Values from experiment

[measured] Si (intrinsic Si, neutral-vacancy component, for As): diffusion prefactor D0 = 0.066 cm²/s
[measured] Zr (Im-3m, polycrystal, β, second of two Arrhenius terms, for Mo, 1173 to 1908 K): diffusion prefactor D0 = 2.63 cm²/s
[measured] Cu0.82Sn0.18 (for Cu, 873 to 998 K): diffusion prefactor D0 = 0.32 cm²/s
[measured] Si (for He, 773 to 1373 K): diffusion prefactor D0 = 0.00051 cm²/s
[measured] Ni (polycrystal, for Fe, 1293 to 1536 K): diffusion prefactor D0 = 0.074 cm²/s
[measured] Ti (α, for Xe, 673 to 1073 K): diffusion prefactor D0 = 0.0015 cm²/s
[measured] Al (for Cs, 453 to 573 K): diffusion prefactor D0 = 0.01 cm²/s
[measured] Mg2SiO4 (Pnma, forsterite, 30Si tracer, for Si, 1573 to 1973 K): diffusion prefactor D0 = 1.5e-06 cm²/s
[measured] Ni10Fe40Al50 (Pm-3m, B2, for Ni): diffusion prefactor D0 = 5 cm²/s
[measured] Fe (α, for Fe): diffusion prefactor D0 = 2.8 cm²/s
[measured] V (low hydrogen concentration, for H, 148 to 573 K): diffusion prefactor D0 = 0.00031 cm²/s
[measured] Ti (α, for C): diffusion prefactor D0 = 5.06 cm²/s
[measured] Au (Fm-3m, fcc, for Au): diffusion prefactor D0 = 0.11 cm²/s
[measured] W (for Re, 2373 to 2673 K): diffusion prefactor D0 = 19.5 cm²/s
[measured] Na (for Na): diffusion prefactor D0 = 0.72 cm²/s
[measured] V (for Cr, 1233 to 1473 K): diffusion prefactor D0 = 0.00954 cm²/s
[measured] V (for N): diffusion prefactor D0 = 0.018 cm²/s
[measured] Fe (Fm-3m, fcc, for Fe): diffusion prefactor D0 = 0.7 cm²/s
[measured] Au0.854Cu0.146 (interdiffusion, for Cu, 659 to 827 K): diffusion prefactor D0 = 0.0299 cm²/s
[measured] Na2S (in hydrogen, for S, 693 to 1073 K): diffusion prefactor D0 = 0.0038 cm²/s
[measured] Pr (polycrystal, β, for Ho): diffusion prefactor D0 = 0.0095 cm²/s
[measured] TaC (for C, 2373 to 2923 K): diffusion prefactor D0 = 2 cm²/s
[measured] Si (intrinsic, for As): diffusion prefactor D0 = 28.5 cm²/s
[measured] Si (neutral defect component, equilibrium, for Sb): diffusion prefactor D0 = 0.214 cm²/s